Laboratory data

composition & method & bond length [Å] \\
\hline
SrPt(CN)4(H2O)5 (intrachain Pt-Pt spacing, for Pt-Pt) & experiment & 3.6 \\
ZrCl4 (ZrCl4 type, shortest (terminal) of three M-X distances in the MX6 octahedron, for Zr-Cl) & experiment & 2.307 \\
CuWO3F2 (P21/m, for W-F) & experiment & 2.09 \\
TiO2 (Pbca, brookite, third of 6 unequal bonds, for Ti-O) & experiment & 1.94 \\
KTaO3 (cubic perovskite, for Ta-O) & experiment & 1.99 \\
Bi0.8Dy0.2FeO3 (Pnma, ceramic, two shortest bonds of octahedron; sample also contains R3c phase, for Fe-O, 298 K) & experiment & 1.976 \\
Fe7S8 (for Fe-S) & experiment & 2.44 \\
YCl3(H2O)6 (P2/c, shortest of three Y-O distances, for Y-O) & experiment & 2.333 \\
Ca2Pb3(AsO4)3Cl (hedyphane, average in AsO4 tetrahedron, for As-O) & experiment & 1.69 \\
Al0.015V0.985O2 (T (triclinic), average, V(2) site, for V-O, 173 K) & experiment & 1.921 \\
MoCl3 (monoclinic layered polymorph, within Mo pairs, for Mo-Mo) & experiment & 2.77 \\
WS2 (CdX2 type (layered), for W-S) & experiment & 2.415 \\
Na2U2O7 (R-3m, for U-O) & experiment & 1.87 \\
CdO (not the zincblende form, for Cd-O) & experiment & 2.35 \\
YbC2 (I4/mmm, CaC2 type, for C-C, 297 K) & experiment & 1.29 \\
Cs3CoCl5 (for Co-Cl) & experiment & 2.252 \\